Reported measurements

[experimental] Mn5Ge3 (film, 15 nm epitaxial film on Ge(111), 5 K): saturation magnetisation = 1.6 T
[experimental] FePt (bulk, 0 K): saturation magnetisation = 1.4 T
[experimental] Fe (298 K): saturation magnetisation = 2.2 T
[experimental] Y2Co17 (R-3m, Th2Zn17 type): saturation magnetisation = 1.3 T
[experimental] Ni0.964Co0.036Mn0.02Fe1.9O4 (polycrystal, corrected to X-ray density, 298 K): saturation magnetisation = 0.34 T
[experimental] Ni (saturation flux density): saturation magnetisation = 0.65 T
[experimental] Sm2Fe17N3 (298 K): saturation magnetisation = 1.5 T
[experimental] Fe (saturation induction Bs, vacuum melted and annealed): saturation magnetisation = 2.2 T